Laboratory data

compound	transverse speed of sound (measured) [km/s]
KZnF3 (Pm-3m, perovskite, Hill average of measured single-crystal constants, 295 K)	3.121
Mg1.86Fe0.14SiO4 (olivine, displacement along [001], along [010])	4.418
Ar (polycrystal, solid)	0.944
GaP (along [110])	4.13
Na2Al2Si3O10(H2O)2 (natrolite, displacement along [100], along [010])	4.1
KCl0.205Br0.795 (Fm-3m, rock salt, Hill average from single-crystal constants, 298 K)	1.758
Al2O3 (sapphire)	6.04
SiO2 (quartz, average for zero-porosity isotropic aggregate)	4.15
Cu (isotropic average from elastic moduli, 298 K)	2.35
Al2O3 (polycrystal, Lucalox)	6.373
Cr0.2Mn0.2Fe0.4Ni0.2 (polycrystal, fcc)	3.132
Fe2O3 (hematite)	4.233
Mg2.16Fe0.51Ca0.33Al2Si3O12 (Ia-3d, polycrystal, garnet, Hill average from single-crystal data)	4.86
Er0.8Pr0.2Ba2Cu3O6.9 (ceramic, 123, corrected for porosity, 10 MHz, 80 K)	3.12
Ca3Fe2(SiO4)3 (Ia-3d, andradite (garnet))	4.85
TiO2 (rutile, isotropic polycrystalline average)	5.04